VOCl has a 2.0 eV energy gap.

V3Ge2 is metallic, so its energy gap is 0 eV.